Cr (at 633 nm) by measurement -> refractive index 3.19
(NH4)2SiF6 (at 589 nm, middle principal value) by measurement -> refractive index 1.406
CePO4 (at 589 nm, monazite, natural mineral, least principal value) by measurement -> refractive index 1.785
KHg(CNS)3 (at 589 nm, least principal value) by measurement -> refractive index 1.735
Al2O3 (at 1529.52 nm, sapphire, in the basal plane, 297 K) by measurement -> refractive index 1.7466
Bi2U2O9(H2O)3 (at 589 nm, uranosphaerite, least principal value) by measurement -> refractive index 1.959
Ge (amorphous, film, low-photon-energy limit) by measurement -> refractive index 4
CaSO4(H2O)2 (at 671 nm, gypsum, least principal value, 378 K) by measurement -> refractive index 1.5154
Rb2Cu(SO4)2(H2O)6 (at 656 nm, greatest principal value) by measurement -> refractive index 1.5008
Ta2O5 (film, over 0.4 to 1.1 um) by measurement -> refractive index 2.15
Si3N4 (amorphous, film, LPCVD at 850 C, NH3/SiH4 = 6.67, second run series) by measurement -> refractive index 1.992
Fe3Al2Si3O12 (almandine) by measurement -> refractive index 1.8
CaSnSi3O9(H2O)2 (Pnna, at 589 nm, stokesite, greatest principal value) by measurement -> refractive index 1.619
KFe(SO4)2(H2O)12 (at 589 nm) by measurement -> refractive index 1.4817
LiNbO3 (at 632.8 nm, Li-deficient, in the basal plane) by measurement -> refractive index 2.286
H2Ca4Mg(AsO4)4(H2O)12 (at 589 nm, picropharmacolite, middle principal value) by measurement -> refractive index 1.571
CsI (at 589 nm, eight-coordinate) by measurement -> refractive index 1.788
Ca3(VO4)2 (R3c, at 2720 nm, II, trigonal, along c, 295 K) by measurement -> refractive index 1.8084
Mg2B6O11(H2O)15 (at 589 nm, kurnakovite, middle principal value) by measurement -> refractive index 1.51
PbAl3(PO4)2(OH)5(H2O) (at 589 nm, plumbogummite) by measurement -> refractive index 1.652
MgF2 (at 500 nm, in the basal plane) by measurement -> refractive index 1.383
KNa22(SO4)9(CO3)2Cl (at 589 nm, hanksite, in the basal plane) by measurement -> refractive index 1.48
CaCO3 (R-3c, at 500 nm, calcite, along c, 298 K) by measurement -> refractive index 1.49
CdTe (F-43m, at 1400 nm, zincblende, 300 K) by measurement -> refractive index 2.75
AlOOH (Pnma, at 589 nm, diaspore, middle principal value) by measurement -> refractive index 1.725
Fe0.333Zn0.667SO4(H2O)7 (Fe:Zn = 1:2, least principal value) by measurement -> refractive index 1.4709
Sr5(PO4)3F (at 589 nm, along c) by measurement -> refractive index 1.619
CuUO4(H2O)2 (at 589 nm, vandenbrandeite, least principal value) by measurement -> refractive index 1.77
SiO2 (at 434.048 nm, quartz, in the basal plane, 293 K) by measurement -> refractive index 1.5539
Zn (at 265 nm, in the basal plane) by measurement -> refractive index 0.2806
HCa2Fe2Si5O15 (at 589 nm, greatest principal value) by measurement -> refractive index 1.746
MgSeO4(H2O)6 (at 589 nm, monoclinic, least principal value) by measurement -> refractive index 1.4856